Values from experiment

formula	unit cell (measured)
CaAl12O19 (P63/mmc, magnetoplumbite, along a)	a = 5.547 Å
Ce (hcp)	a = 3.65 Å